Measured properties

By experiment, one obtains for Ca5Si2O7(CO3)2 (P21/c, tilleyite) a density of 2.8 g/cm³.
By experiment, one obtains for Mg3(AsO4)2(H2O)8 (hoernesite, monoclinic) a density of 2.6 g/cm³.
Measurements on Co (P63/mmc, α, hcp) yield a density of 8.8 g/cm³.
By experiment, one obtains for SmVO3 (perovskite, from unit-cell volume) a density of 7 g/cm³.
Measurements on KNO3 (Pnma, niter, calculated from unit cell) yield a density of 2.1 g/cm³.
By experiment, one obtains for La3Rh4Ge4 (Immm, U3Ni4Si4 type) a density of 8.3 g/cm³.
By experiment, one obtains for BaTiO3 a density of 6 g/cm³.
Measurements on CuB(OH)4Cl (bandylite) yield a density of 2.8 g/cm³.
Measurements on Fe3Al (DO3, listed for Cr-containing Fe3Al (about 5% Cr, minor Mo, Nb, Zr, B)) yield a density of 6.7 g/cm³.
By experiment, one obtains for Be3Al2(SiO3)6 (beryl, aquamarine variety) a density of 2.7 g/cm³.
By experiment, one obtains for UO2TeO3 (Pbcm, schmitterite) a density of 6.9 g/cm³.
By experiment, one obtains for Fe0.51Co0.49 (50% Co, taken as weight percent) a density of 8.3 g/cm³.
By experiment, one obtains for AlO(OH) (Pnma, diaspore) a density of 3.4 g/cm³.
Measurements on CsI (Na- or Tl-doped, specific gravity) yield a density of 4.5 g/cm³.
Measurements on Sn (white, tetragonal, 298 K) yield a density of 7.3 g/cm³.
Measurements on Nb3Si (hexagonal) yield a density of 7.8 g/cm³.